Reported measurements

compound & method & density [g/cm³] \\
\hline
Zn2SiO4 (R-3, willemite) & experiment & 3.9 \\
Cu26Ge4Fe4S32 (P-43n, germanite) & experiment & 4.47 \\
Cs2SO4 (orthorhombic, 273 K) & experiment & 4.2523 \\
NaMn2Si3O8(OH) (serandite, natural, about 12% Ca on Mn site) & experiment & 3.33 \\
Zr (α, hcp, 293 K) & experiment & 6.52 \\
Th(SO4)2(H2O)9 (monoclinic) & experiment & 2.77 \\
Tb (hexagonal, 298 K) & experiment & 8.23 \\
Ru (hexagonal, listed as specific gravity, 293 K) & experiment & 12.2 \\